Reported measurements

compound	unit cell (experimental)
In3Te4 (hR7)	a = 4.27 Å, c = 40.9 Å
Ba(Lu0.5Nb0.5)O3 (Fm-3m, (NH4)3FeF6 type ordered perovskite)	a = 8.364 Å
Nd2CuO4 (I4/mmm, polycrystal, T' (Nd2CuO4 type), oxygen content 3.95 by TGA)	a = 3.945 Å, c = 12.174 Å
ZrIn3 (I4/mmm, ZrAl3 type (DO23), room-temperature form)	a = 4.3 Å
FeSe2 (marcasite)	a = 4.789 Å, b = 5.768 Å, c = 3.575 Å
SrBi2O4 (powder)	a = 19.264 Å, b = 4.344 Å, c = 6.144 Å
WC0.460 (P-31m, ε-W2C, trigonal, composition from chemical analysis)	a = 5.19 Å, c = 4.724 Å
Fe2Hf (Fd-3m, C15, 298 K)	a = 7.028 Å
Zn2Cu(AsO4)2 (stranskiite)	a = 5.07 Å, c = 5.28 Å
Cd0.93Ni0.02Mg0.05S (P63mc, film, wurtzite, nominal composition)	a = 4.115 Å, c = 6.684 Å
BaNi3(OH)2(VO4)2	a = 10.213 Å, b = 5.816 Å, c = 7.888 Å
Bi2Pr2Ti3O12 (I4/mmm, Aurivillius, tetragonal)	a = 3.809 Å, c = 32.814 Å
Sb (grey)	a = 4.307 Å, c = 11.273 Å
NiP2 (NiP2 type, monoclinic, annealed at 700 C, with Ni5P4)	a = 6.365 Å
CaPd(CN)4(H2O)5 (orthorhombic)	a = 17.33 Å, b = 19.29 Å, c = 6.84 Å
Yb2SiO5 (monoclinic, Y2SiO5 type, B2/a setting, unique axis c)	a = 14.28 Å, b = 10.28 Å, c = 6.653 Å
NbSe2 (2H)	a = 3.449 Å
AuErPd2 (P63/mmc, Ni3Ti type)	a = 5.76 Å, c = 9.52 Å
SmMn2Ge2 (I4/mmm, CeAl2Ga2 type)	a = 4.062 Å, c = 10.896 Å
Ni3Si (β2, monoclinic)	b = 6.25 Å, c = 5.07 Å
AgZnF3 (Pm-3m, cubic perovskite)	a = 3.972 Å
K2LiBi(NO2)6 (J2_1 or related)	a = 10.54 Å
LiCaBO3 (powder)	a = 13.227 Å, b = 6.168 Å, c = 6.062 Å
K3W2Cl9	a = 7.16 Å, c = 16.16 Å
Rh17Ge22 (Rh17Ge22 type, tetragonal)	a = 5.6 Å, c = 78.45 Å
Ce2C3 (I-43d, Pu2C3 type)	a = 8.455 Å
Pb(Ni0.3333Sb0.6667)0.04(Zr0.52Ti0.48)0.96O3 (powder, tetragonal perovskite, calcined powder, coexisting rhombohedral phase)	a = 4.037 Å, c = 4.112 Å
CePO4 (monazite)	a = 6.76 Å, b = 6.97 Å, c = 6.46 Å
RbNiBr3 (P63/mmc, 2H-BaNiO3 type)	a = 7.268 Å, c = 6.208 Å
In2Te3 (F-43m, sphalerite, high-temperature form, 298 K)	a = 6.15 Å
Ti1.7P (orthorhombic)	a = 7.438 Å, b = 9.752 Å, c = 6.505 Å
Zr0.2Hf0.8SiO4 (I41/amd, zircon)	a = 6.578 Å